- CrSi2 (thermal gap, resistivity): band gap (lab-measured) 0.3 eV
- ZnS (cubic, direct, luminescence, 300 K): band gap (lab-measured) 3.7 eV
- TiO2 (above 800 K): band gap (lab-measured) 3.0 eV
- HgGa2S4 (photoelectric measurements): band gap (lab-measured) 2.8 eV
- ZnS (zincblende, 300 K): band gap (lab-measured) 3.7 eV
- WO3 (amorphous, indirect): band gap (lab-measured) 3.3 eV
- ZnSb (p-type): band gap (lab-measured) 0.6 eV
- AgBr (indirect, T up to about 10 K, 10 K): band gap (lab-measured) 2.7 eV
- Cs2AgBiBr6 (double perovskite, indirect): band gap (lab-measured) 1.9 eV
- InAs (direct, E(0) from fit to temperature dependence, transmission, 0 K): band gap (lab-measured) 0.4 eV
- ZnTe (cubic, direct): band gap (lab-measured) 2.2 eV
- CdCr2Se4 (Fd-3m, spinel, approximate, 298 K): band gap (lab-measured) 1.3 eV
- GaN (P63mc, wurtzite, approximate, 298 K): band gap (lab-measured) 3.5 eV
- AlSb: band gap (lab-measured) 1.7 eV
- CuCl (F-43m, γ, zincblende, direct): band gap (lab-measured) 3.4 eV
- CdS (P63mc, wurtzite, 4 K): band gap (lab-measured) 2.6 eV
- PbSe (film, direct, epitaxial film strained by substrate, magnetoabsorption, 77 K): band gap (lab-measured) 0.2 eV
- Bi3TiNbO9: band gap (lab-measured) 3.1 eV
- Ge2Sb2Te5 (amorphous): band gap (lab-measured) 0.7 eV
- CuInSSe (film, solar cell absorber layer, 298 K): band gap (lab-measured) 1.3 eV
- Fe2O3 (α, approximate): band gap (lab-measured) 2.2 eV
- CsI: band gap (lab-measured) 6.4 eV
- GaAs (cubic, direct, 300 K): band gap (lab-measured) 1.4 eV
- K4C60: band gap (lab-measured) 0.5 eV
- GaSb (direct, 0 K): band gap (lab-measured) 0.8 eV
- Ba3GeS5 (orthorhombic): band gap (lab-measured) 3.0 eV
- Si (Cmcm, orthorhombic o-Si24 (CAS zeolite type), quasidirect, approximate): band gap (lab-measured) 1.3 eV
- SrTiO3 (cubic perovskite, approximate): band gap (lab-measured) 3.2 eV
- GaP (zincblende, 300 K): band gap (lab-measured) 2.2 eV
- InSb (ZnS type, 298 K): band gap (lab-measured) 0.2 eV
- BeO (adamantine, 300 K): band gap (lab-measured) 10.5 eV
- AgSbSe2 (Fm-3m, rocksalt (B1)): band gap (lab-measured) 0.6 eV